Measured properties

- Ag (impurity diffusion, for Cu): activation energy of diffusion (lab-measured) 2 eV
- Si (for In): activation energy of diffusion (lab-measured) 3.77 eV
- InP (deep low-concentration part of profile, plated Ag source, large uncertainty, for Ag): activation energy of diffusion (lab-measured) 0.59 eV
- Mg2SiO4 (MgO buffered, uncertainty 1.1 eV, for Si, along [010], 1523 to 1793 K): activation energy of diffusion (lab-measured) 5 eV
- Au (migration enthalpy of substitutional helium, for He): activation energy of diffusion (lab-measured) 1.7 eV
- Lu2O3 (for O, 1293 to 1573 K): activation energy of diffusion (lab-measured) 1.29 eV
- MnO (oxygen pressure 1e-12 atm, for Mn, 1173 to 1423 K): activation energy of diffusion (lab-measured) 0.79 eV
- UO2 (two studies disagree strongly, for Kr): activation energy of diffusion (lab-measured) 3.2 eV